Reported measurements

Researchers measured FeBO3 and found that its Néel temperature is 348 K.

Researchers measured FeF3 (P6/mmm, hexagonal tungsten bronze) and found that its Néel temperature is 97 K.

Researchers measured Ca2FeMnO5 (brownmillerite, approximate; short-range order persists to 500 K) and found that its Néel temperature is 407 K.

When Mn3Rh is measured, the Néel temperature is 855 K.

Researchers measured UPt3 (weak small-moment antiferromagnetism, approximate) and found that its Néel temperature is 5 K.

When Fe1.7Al0.3O3 (Al-hematite, rhombohedral solid solution, 10 wt% Al2O3) is measured, the Néel temperature is 859 K.

When Gd3Pd4 (Pu3Pd4 type) is measured, the Néel temperature is 18 K.

Researchers measured CsFeF4 (α) and found that its Néel temperature is 160 K.

When RbFeS2 (C2/c) is measured, the Néel temperature is 188 K.

When Li0.1Mn0.9Se is measured, the Néel temperature is 70 K.

Researchers measured UPd2Al3 (hcp) and found that its Néel temperature is 14 K.

Researchers measured HoMnO3 (hexagonal, Mn sublattice, approximate) and found that its Néel temperature is 76 K.